Values from experiment

[experimental] Nb (1500 K): Seebeck coefficient = 3.2 μV/K
[experimental] Mo (173 K): Seebeck coefficient = 3.1 μV/K
[experimental] Tl2Ba2CaCu2O8 (Tl-2212, approximate value, along c, 298 K): Seebeck coefficient = 30 μV/K
[experimental] VAl3: Seebeck coefficient = -5.5 μV/K
[experimental] CoSb3 (5.9e+18 carriers per cm³, skutterudite, n-type, doped with 0.05 at.% Te, approximate): Seebeck coefficient = -300 μV/K
[experimental] TbB12 (polycrystal, sintered, 14 to 20% porosity, 300 K): Seebeck coefficient = -2.8 μV/K
[experimental] Al71Pd21Mn7.92Re0.08 (quasicrystal, nominal composition, 300 K): Seebeck coefficient = 27 μV/K
[experimental] LaS: Seebeck coefficient = -12 μV/K
[experimental] Rb (223 K): Seebeck coefficient = -8.2 μV/K
[experimental] FeB29.5 (R-3m, 7.6e+18 carriers per cm³, β-rhombohedral, n-type, carrier density from Hall coefficient, 300 K): Seebeck coefficient = -19 μV/K
[experimental] GaAs (5.9e+17 carriers per cm³, n-type): Seebeck coefficient = -244 μV/K
[experimental] TbB6: Seebeck coefficient = -1.1 μV/K
[experimental] Tl2Ba2Ca0.9Y0.1Cu2O8 (ceramic, Tl-2212, nominal cations, 300 K): Seebeck coefficient = 7.5 μV/K
[experimental] W (Im-3m, bcc, 273 K): Seebeck coefficient = 0.5 μV/K
[experimental] Ru (orientation average, 273 K): Seebeck coefficient = -1.5 μV/K
[experimental] W (300 K): Seebeck coefficient = 1.1 μV/K